Measured properties

Cu2(OH)AsO4 (P212121, at 589 nm, olivenite, middle principal value) by measurement -> refractive index 1.81
LiSiAlO4 (at 589 nm, uniaxial form, in the basal plane) by measurement -> refractive index 1.573
K3Fe(CN)6 (at 687 nm, monoclinic, greatest principal value) by measurement -> refractive index 1.5759
TlCl (Pm-3m, at 589 nm, CsCl type (B2)) by measurement -> refractive index 2.247
MgF2 (at 4000 nm, along c, 298 K) by measurement -> refractive index 1.359
Fe3O4 (inverse spinel) by measurement -> refractive index 2.42
Na0.16Ca3.84Al5.88Si6.12O24.96Cl0.04 (at 600 nm, scapolite, natural meionite, along c) by measurement -> refractive index 1.5564
InSb (at 4500 nm) by measurement -> refractive index 4.021
ZnO (P63mc, at 632 nm, wurtzite) by measurement -> refractive index 2
ZnGeP2 (at 2300 nm) by measurement -> refractive index 3.14
NaUO2PO4(H2O)4 (at 589 nm, middle principal value) by measurement -> refractive index 1.578
ZrO2 (film, deposited at 30 C) by measurement -> refractive index 1.84